| composition | band gap [eV], experimental |
|---|---|
| WO3 (bulk) | 2.7 |